Values from experiment

Experiments find that LiNbO3 (r13 = r23) has a Pockels coefficient of 10 pm/V.
Experiments find that ZnS (at 546 nm, cubic, -43m, r41, unclamped) has a Pockels coefficient of 2 pm/V.
Experiments find that CdS (at 10600 nm, r42, unclamped) has a Pockels coefficient of 1.7 pm/V.
Experiment gives LiNbO3 (r33, approximate) a Pockels coefficient of 30.8 pm/V.
Experiment gives LiNbO3 (at 633 nm, r51, 1 MHz to 1 THz) a Pockels coefficient of 28 pm/V.
Experiment gives BaTiO3 (P4mm, tetragonal perovskite, effective coefficient r_eff, not a single tensor component) a Pockels coefficient of 148 pm/V.
Experiment gives Sr0.75Ba0.25Nb2O6 (P4bm, tetragonal tungsten bronze, r33, bulk, approximate) a Pockels coefficient of 1410 pm/V.
Experiments find that KH2PO4 (at 3390 nm, tetragonal (-42m), r63) has a Pockels coefficient of 9.7 pm/V.